composition	heat of adsorption (experimental) [kJ/mol]
Ni ((111) face, low coverage, for CO)	111
W (chemisorption, for O2)	809
C (graphite, for Xe)	16
Nb (polycrystal, low coverage, for CO, 298 K)	553
W (for Na)	246
TiO2 (P42/mnm, (110) face, rutile, molecular chemisorption, approximate, for CO)	42
Pt (polycrystal, zero coverage limit, for H2, 298 K)	109
Pt ((211) face, initial heat, low coverage, for CO, 298 K)	185